Values from experiment

Co (0 K) was studied experimentally, and its saturation moment per atom equals 1.74 μB.

Ni0.9Cr0.1 (average moment, in 57.3 kOe, 4.2 K) was studied experimentally, and its saturation moment per atom equals 0.095 μB.

As measured, Y6Fe23H16 (Fm-3m, powder, Th6Mn23 type, 4.2 K) is found to have a saturation moment per atom of 1.33 μB.

Co2TaAl (at 4.2 or 5 K) was studied experimentally, and its saturation moment per atom equals 0.375 μB.

Ni0.909Pt0.091 (extrapolated to 0 K) was studied experimentally, and its saturation moment per atom equals 0.55 μB.

As measured, TiCrIr2B2 (at 5 T, 2 K) is found to have a saturation moment per atom of 0.0083 μB.

Ti2FeRu4RhB2 (P4/mbm, at 7 T, 5 K) was studied experimentally, and its saturation moment per atom equals 0.06 μB.

NiFe2O4 (Fd-3m, spinel, from saturation magnetisation) was studied experimentally, and its saturation moment per atom equals 0.329 μB.

As measured, Ni (bulk metal) is found to have a saturation moment per atom of 0.6 μB.

MgFe2O4 (Fd-3m, spinel, depends on quenching temperature) was studied experimentally, and its saturation moment per atom equals 0.123 μB.

GdFe10W2 (I4/mmm, ThMn12 type, 293 K) was studied experimentally, and its saturation moment per atom equals 0.8685 μB.

Mn1.78Ti1.22O4 (Fd-3m, spinel) was studied experimentally, and its saturation moment per atom equals 0.134 μB.

As measured, ErFe0.4Mn1.6 (P63/mmc, powder, C14 (MgZn2 type), 4.2 K) is found to have a saturation moment per atom of 2.54 μB.

As measured, YFe10.8W1.2 (I4/mmm, ThMn12 type, average per 3d transition metal atom) is found to have a saturation moment per atom of 1.74 μB.

As measured, Co (bulk value) is found to have a saturation moment per atom of 1.6 μB.

Fe (film, 5.5 monolayer film on Ag(001), covered by Ag, film average) was studied experimentally, and its saturation moment per atom equals 2.58 μB.